Mg (high-purity, 300 K) | lab-measured | thermal conductivity 1.56 W/(cm K)
Pr (hexagonal close packed, 298 K) | lab-measured | thermal conductivity 0.125 W/(cm K)
InN (P63mc, wurtzite, 300 K) | lab-measured | thermal conductivity 1 W/(cm K)
Al2O3 (sapphire, approximate value, substrate) | lab-measured | thermal conductivity 0.3 W/(cm K)
SiC (P63mc, 4H, heavily nitrogen-doped n-type substrate, along c, 298 K) | lab-measured | thermal conductivity 3.3 W/(cm K)
C (Fd-3m, diamond, type IIa, 273.2 K) | lab-measured | thermal conductivity 26.2 W/(cm K)
ZrC0.75 (ceramic, sintered, carbon-deficient, 298.2 K) | lab-measured | thermal conductivity 0.11 W/(cm K)
MgO (673.2 K) | lab-measured | thermal conductivity 0.1608 W/(cm K)
Pu (polycrystal, alpha, 80 K) | lab-measured | thermal conductivity 0.03 W/(cm K)
Ti (500 K) | lab-measured | thermal conductivity 0.2 W/(cm K)
Ti0.02Mg0.75Fe0.41Al1.85O4 (Fd-3m, spinel, 300 K) | lab-measured | thermal conductivity 0.058 W/(cm K)
Sc (273 K) | lab-measured | thermal conductivity 0.16 W/(cm K)